Measured properties

FeO(OH) (at 589 nm, goethite, least principal value) by measurement -> refractive index 2.275
LiNbO3 (film, at 632.8 nm, melt-grown epitaxial film on LiTaO3, in the basal plane) by measurement -> refractive index 2.288